Values from experiment

Q: What refractive index has been measured for NaBSi2O6(H2O) (at 589 nm, searlesite, greatest principal value)?
A: 1.535.

Q: What refractive index has been measured for KF(H2O)2 (Pmc21, at 589 nm, orthorhombic, middle principal value)?
A: 1.352.